[lab-measured] Ti0.716Cr0.284 (Im-3m, bcc, 300 K): elastic constant C44 = 47.7 GPa
[lab-measured] Ag (300 K): elastic constant C44 = 46.12 GPa
[lab-measured] TeO2 (paratellurite): elastic constant C44 = 26.7 GPa
[lab-measured] Ni (298 K): elastic constant C44 = 123.8 GPa
[lab-measured] KCl (Fm-3m, NaCl structure): elastic constant C44 = 6.39 GPa
[lab-measured] ZnS (F-43m, sphalerite, 298 K): elastic constant C44 = 44.6 GPa
[lab-measured] Bi4Ge3O12 (298 K): elastic constant C44 = 43.6 GPa
[lab-measured] H2O (hexagonal ice, 257 K): elastic constant C44 = 3.06 GPa
[lab-measured] MgSiO3 (R-3, ilmenite structure, 298 K): elastic constant C44 = 106 GPa
[lab-measured] KY(WO4)2 (dielectric axes frame, X=Nm, Y=Ng, Z=Np): elastic constant C44 = 61.9 GPa
[lab-measured] NH4I (Fm-3m, NaCl structure): elastic constant C44 = 2.4 GPa
[lab-measured] BaO (Fm-3m, rock salt, 298 K): elastic constant C44 = 33.68 GPa
[lab-measured] Y (hexagonal, 293 K): elastic constant C44 = 24.31 GPa
[lab-measured] KCl: elastic constant C44 = 6.33 GPa
[lab-measured] KCl (300 K): elastic constant C44 = 6.29 GPa
[lab-measured] TlBr (cubic, 298 K): elastic constant C44 = 7.57 GPa
[lab-measured] Be: elastic constant C44 = 163 GPa
[lab-measured] CdIn2S4 (300 K): elastic constant C44 = 25.7 GPa
[lab-measured] Al (extrapolated to 0 K, 0 K): elastic constant C44 = 32.5 GPa
[lab-measured] Ce (γ): elastic constant C44 = 17.3 GPa
[lab-measured] Zr0.9021Mo0.0979 (Im-3m, bcc, 300 K): elastic constant C44 = 36.7 GPa
[lab-measured] Cr (Im-3m, bcc, adiabatic, 77 K): elastic constant C44 = 103 GPa
[lab-measured] MgO (Fm-3m, periclase): elastic constant C44 = 157.13 GPa
[lab-measured] GaAs (300 K): elastic constant C44 = 59.8 GPa